## CaVO(Si4O10)(H2O)4 (at 589 nm, pentagonite, middle principal value)
Experimental results
refractive index: 1.544

## (NH4)2Ni(SO4)2(H2O)6 (at 589 nm, greatest principal value)
Experimental results
refractive index: 1.5081